Experimental results

| compound | melting point [°C], experimental |
|---|---|
| TmBr3 | 945 |
| InAs (zinc blende) | 936 |
| Cs3Sb2I9 | 619 |
| Ta | 2980 |
| Al5C3N (hexagonal, incongruent) | 2180 |
| OsO4 (monoclinic) | 41 |
| U (depleted uranium) | 1130 |
| Cr2O3 | 2260 |
| Pd | 1550 |
| WC (P-6m2, hexagonal Bh type, incongruent, peritectic to melt and C) | 2780 |
| B6H10 | -62 |
| ThSe0.9 (thorium-rich phase boundary) | 1800 |